Laboratory data

| formula | saturation magnetisation [T], experimental |
|---|---|
| MgFe2O4 (Fd-3m, spinel, 0 K) | 0.18 |
| (Ni0.8Fe0.2)0.85Gd0.15 (film, 30 nm sputtered film on glass, Ta cap) | 0.27 |
| Fe78Si10B12 (amorphous, 298 K) | 1.4 |
| Ni (Fm-3m, fcc, 0 K) | 0.64 |
| YFe10.5V1.5 (I4/mmm, ThMn12 type, 298 K) | 1 |
| Co (293 K) | 1.8 |
| Ni0.777Fe0.223 (78.5% Ni, air quenched from 1110 F) | 1.1 |
| Eu1.45Ca1.1Y0.45Fe3.9Si0.6Ge0.5O12 (film) | 0.022 |
| Fe (purified, 99.98% Fe) | 2.2 |
| Sm2Fe17N3 (R-3m, rhombohedral, Th2Zn17 type) | 1.6 |
| Ni0.790Fe0.187Mo0.023 (nominal composition) | 0.85 |
| Lu2Co17 (P63/mmc, Th2Ni17 type, 298 K) | 1.4 |
| Y1.57Eu0.78Tm0.65Ga1.05Fe3.95O12 (film, garnet, non-implanted, 6.2 micron thick) | 0.02 |
| Sm2(Co0.7Fe0.3)17 (298 K) | 1.4 |
| Fe60Ni20B20 (amorphous, film, sputtered, spontaneous value extrapolated from high field) | 1.5 |
| Fe0.224Ni0.776 (saturation induction, 78.5% Ni taken as wt%) | 1.1 |
| Fe7S8 (pyrrhotite, approximate, 298 K) | 0.1 |
| Co (4.21 K) | 1.9 |
| Fe0.513Co0.487 (nominal 50 wt% Co, annealed) | 2.5 |
| Mg0.97Fe2.03O4 (polycrystal, spinel, 299 K) | 0.23 |
| MgMn0.45Sn0.15Fe1.4O4 (ceramic, saturation induction Bs of sintered core) | 0.08 |
| Fe0.942Si0.058 (3 wt% Si, grain-oriented sheet, saturation flux density) | 2 |
| Eu2YFe5O12 (300 K) | 0.15 |
| Gd3Fe5O12 (Ia-3d, garnet, 300 K) | 0.012 |
| BaFe18O27 (P63/mmc, W-type, 293 K) | 0.52 |
| Y1.0Lu0.7Sm0.5Ca0.8Ge0.8Fe4.2O12 (Ia-3d, film, garnet) | 0.051 |
| Fe3O4 (magnetite, 298 K) | 0.6 |
| Co0.7Zn0.3Fe2O4 (polycrystal, 473 K) | 0.17 |
| CuFe2O4 (film, spinel, as-sputtered in 50% Ar + 50% O2, 12 mTorr, along in film plane, 298 K) | 0.25 |
| CoFe2O4 (spinel, 293 K) | 0.53 |
| Co (P63/mmc, hcp, 298 K) | 1.8 |
| Tb0.32(Fe0.45Co0.55)0.68 (amorphous, film, approximate, spontaneous, annealed at 250 C) | 0.3 |